For Tl2O3, the energy gap is approximately 1.4 eV.

For In0.75Tl0.25, the energy gap is zero.